Cu2O (O 1s, lattice oxygen, electro-oxidised layer on Cu, for O) was studied experimentally, and its core-level binding energy equals 530.6 eV.
As measured, CuAu3 (2p3/2, for Cu) is found to have a core-level binding energy of 931.7 eV.
Ni(OH)2 (O 1s, average of database entries, for O) was studied experimentally, and its core-level binding energy equals 531.3 eV.
As measured, BN (film, cubic, 1s, for N) is found to have a core-level binding energy of 399.3 eV.
SnO2 (3d5/2, for Sn) was studied experimentally, and its core-level binding energy equals 487.3 eV.
As measured, LaCoO3 (Co 2p3/2, for Co) is found to have a core-level binding energy of 779.1 eV.
Rh (film, 3d5/2, untreated plated surface, mostly metallic, for Rh) was studied experimentally, and its core-level binding energy equals 307.4 eV.
GaAs ((100) face, 3d, C 1s at 284.6 eV, for Ga) was studied experimentally, and its core-level binding energy equals 18.5 eV.
Fe80B20 (amorphous, film, 2p3/2, metallic component; CVD film containing about 20 at.% O and 8 at.% C, for Fe) was studied experimentally, and its core-level binding energy equals 706.8 eV.
Zn3P2 (2p, C 1s reference at 285 eV, for P) was studied experimentally, and its core-level binding energy equals 128.9 eV.
Pb(OH)2 (Pb 4f, for Pb) was studied experimentally, and its core-level binding energy equals 138.4 eV.
As measured, SiO2 (Si 2p, used as the charge reference, for Si) is found to have a core-level binding energy of 103.4 eV.
As measured, LiF (2s, for F) is found to have a core-level binding energy of 30.7 eV.
Al (Al 2p, for Al) was studied experimentally, and its core-level binding energy equals 72.7 eV.
As measured, W (W 4f7/2, for W) is found to have a core-level binding energy of 30.7 eV.
As measured, Cs (3p1/2, relative to vacuum level, for Cs) is found to have a core-level binding energy of 1068.9 eV.
As measured, TiO2 (film, Ti 2p main peak, Ti(IV); nanocrystalline powder film, mostly anatase, annealed at 450 C, for Ti) is found to have a core-level binding energy of 458.7 eV.
As measured, Ca1.97Sm0.03GaNbO6 (Pnma, powder, double perovskite, 3d5/2, C 1s referenced, for Nb) is found to have a core-level binding energy of 206.91 eV.
Ba0.9La0.1MnO3 (powder, 2H hexagonal perovskite, Mn 2p3/2, surface Mn(III) component; minor secondary phases present, for Mn) was studied experimentally, and its core-level binding energy equals 641.4 eV.
Fe (2p1/2, for Fe) was studied experimentally, and its core-level binding energy equals 719.8 eV.
YBa2Cu3O7 (O 1s, for O) was studied experimentally, and its core-level binding energy equals 528.9 eV.
As measured, TeCl4 (4d, for Te) is found to have a core-level binding energy of 44.3 eV.
As measured, Tm (3p3/2, for Tm) is found to have a core-level binding energy of 1885 eV.
NiO (film, Ni 2p3/2, fitted component of mixed corrosion film on Ni-20%Cu, 86 h in NaCl solution, for Ni) was studied experimentally, and its core-level binding energy equals 854.5 eV.
As measured, Ti3O5 (Ti 2p3/2, for Ti) is found to have a core-level binding energy of 457.6 eV.
As measured, GaN (film, 1s; as-grown surface with C and O, C 1s at 285.4 eV, for N) is found to have a core-level binding energy of 397 eV.
Sr (2p1/2, for Sr) was studied experimentally, and its core-level binding energy equals 2007 eV.
As measured, Ag (film, 3d5/2, used as energy reference, for Ag) is found to have a core-level binding energy of 368.2 eV.
As measured, K2Cr2O7 (3p, for Cr) is found to have a core-level binding energy of 48.7 eV.
Ag0.91Au0.09 (3p3/2, for Ag) was studied experimentally, and its core-level binding energy equals 572.9 eV.
As measured, Al (2p1/2, relative to Fermi level, for Al) is found to have a core-level binding energy of 72.9 eV.
Dy (4p3/2, for Dy) was studied experimentally, and its core-level binding energy equals 297 eV.